Laboratory data

As measured, NaAlSi2O6 (jadeite, 298 K) is found to have an elastic constant C46 of 13 GPa.